formula & method & volume thermal expansion coefficient [10⁻⁶/K] \\
\hline
HfW2O8 (90 to 300 K) & experiment & -26.4 \\
C (graphite, used as constant above 298 K) & experiment & 28.5 \\